Measured properties

| composition | bond length [Å], experimental |
|---|---|
| AuI (for Au-I) | 2.62 |